Reported measurements

Q: What density has been measured for Cu3(CO3)2(OH)2 (azurite)?
A: 3.8 g/cm³.

Task: give the experimental result for HgPtF6 (R-3, powder, LiSbF6 type).
Answer: density 7.55 g/cm³

Q: What density has been measured for PuC (100% theoretical density)?
A: 13.6 g/cm³.

Task: give the experimental result for ZnCl2.
Answer: density 2.93 g/cm³

Task: give the experimental result for In2Te3 (300 K).
Answer: density 5.78 g/cm³

Task: give the experimental result for Na2BeSi2O6 (chkalovite).
Answer: density 2.662 g/cm³

Task: give the experimental result for Na2CO3 (specific gravity).
Answer: density 2.53 g/cm³

Task: give the experimental result for TlBr.
Answer: density 7.54 g/cm³

Q: What density has been measured for AlCl3 (given as relative density)?
A: 2.44 g/cm³.

Task: give the experimental result for Li0.5Al2.5S4 (Fd-3m, spinel).
Answer: density 2.65 g/cm³

Task: give the experimental result for Sn (white tin (tetragonal)).
Answer: density 7.298 g/cm³

Task: give the experimental result for CdO (Fm-3m, rock salt, 300 K).
Answer: density 8.2386 g/cm³

Task: give the experimental result for K2SiF6 (cubic, 290 K).
Answer: density 2.666 g/cm³

Task: give the experimental result for PuH3 (P-3c1, trigonal).
Answer: density 9.61 g/cm³

Task: give the experimental result for B10H14 (298 K).
Answer: density 0.9 g/cm³

Q: What density has been measured for B(NH3)F3?
A: 1.85 g/cm³.